compound, source, band gap [eV]
"ZnS (F-43m, cubic zincblende, direct, low temperature)", experimental, 3.8
AlAs (indirect), experimental, 2.2
"ZnTe (F-43m, sphalerite, direct, 300 K)", experimental, 2.2
"CuInSe2 (I-42d, chalcopyrite, direct, approximate)", experimental, 1.0
AgIn5S8, experimental, 1.6
"SiC (P63mc, 6H, indirect, approximate, 300 K)", experimental, 2.9
"GaAs (film, direct (Gamma), extrapolated to zero pressure, modulated absorption under pressure)", experimental, 1.4
Zn0.91Cd0.09Se0.91Te0.09 (solid solution), experimental, 2.3
Dy2O3, experimental, 4.9
NaCl (298 K), experimental, 8.6
"AlAs (indirect, to X, 300 K)", experimental, 2.1
"PbSe (direct, from K^2 against photon energy, optical absorption)", experimental, 0.3